Cr3C2 | lab-measured | formation enthalpy -85 kJ/mol
LaC2 (298 K) | lab-measured | formation enthalpy -87 kJ/mol
AuCl3 (298 K) | lab-measured | formation enthalpy -115 kJ/mol
NaBO3(H2O)4 (298 K) | lab-measured | formation enthalpy -2110 kJ/mol
Ti2Ni (298 K) | lab-measured | formation enthalpy -80 kJ/mol
SeCl4 (298 K) | lab-measured | formation enthalpy -189 kJ/mol
SiO (amorphous, 298 K) | lab-measured | formation enthalpy -446 kJ/mol
LaS2 (298 K) | lab-measured | formation enthalpy -656 kJ/mol